Reported measurements

According to lab measurements, Mo0.9Re0.1 (bcc, from Tc and Debye temperature, mu* = 0.13 assumed, McMillan) has an electron–phonon coupling constant of 0.51. According to lab measurements, Ga (empirical value) has an electron–phonon coupling constant of 0.42.